Experimental results

As measured, Cu6SnWS8 (kiddcreekite) is found to have a Vickers hardness of 183 kgf/mm².
As measured, U (Cmcm, polycrystal, α, coarse-grained, 300 K) is found to have a Vickers hardness of 185 kgf/mm².
As measured, TaN is found to have a Vickers hardness of 1300 kgf/mm².
Al2O3 (R-3c, sapphire, synthetic sapphire, 50 g load) was studied experimentally, and its Vickers hardness equals 2720 kgf/mm².
HfB2 (P6/mmm, AlB2 type) was studied experimentally, and its Vickers hardness equals 2900 kgf/mm².
As measured, CrB2 (hexagonal) is found to have a Vickers hardness of 2250 kgf/mm².
Ni75Si8B17 (amorphous) was studied experimentally, and its Vickers hardness equals 860 kgf/mm².
As measured, TaN (ε) is found to have a Vickers hardness of 1110 kgf/mm².
As measured, Co50Mo40B10 (amorphous, metallic glass) is found to have a Vickers hardness of 1510 kgf/mm².
Pt0.913Sn0.087 (5.5 wt% Sn, solution-treated) was studied experimentally, and its Vickers hardness equals 210 kgf/mm².
Ta0.8W0.2 (polycrystal, powder metallurgy, read from smoothed curve) was studied experimentally, and its Vickers hardness equals 405 kgf/mm².
Cu (film, electrodeposited on Cu, DC 10 mA/cm2) was studied experimentally, and its Vickers hardness equals 100.4 kgf/mm².
As measured, Cu (soft state, approximate) is found to have a Vickers hardness of 35 kgf/mm².
CaB6 was studied experimentally, and its Vickers hardness equals 2750 kgf/mm².
Ni60Nb40 (amorphous) was studied experimentally, and its Vickers hardness equals 882 kgf/mm².
As measured, Fe (zone-purified, 300 K) is found to have a Vickers hardness of 65 kgf/mm².
Ti (P63/mmc, polycrystal, alpha, commercially pure) was studied experimentally, and its Vickers hardness equals 164.54 kgf/mm².
As measured, Mo (soft condition) is found to have a Vickers hardness of 150 kgf/mm².
Cu5FeS4 (polycrystal, bornite, orthorhombic, ball milled and hot pressed) was studied experimentally, and its Vickers hardness equals 167 kgf/mm².
As measured, TaC (Fm-3m, NaCl type) is found to have a Vickers hardness of 1550 kgf/mm².
VN (face-centred cubic, approximate, microhardness) was studied experimentally, and its Vickers hardness equals 1520 kgf/mm².
As measured, ZrRh3 (74.85 at% Rh, annealed 7 h at 1000 C, 1043 K) is found to have a Vickers hardness of 150 kgf/mm².
Rh (873 K) was studied experimentally, and its Vickers hardness equals 81 kgf/mm².
(ZrO2)0.97(Y2O3)0.03 (ceramic, tetragonal, 3Y-TZP, 97.5% dense, before ageing) was studied experimentally, and its Vickers hardness equals 1316 kgf/mm².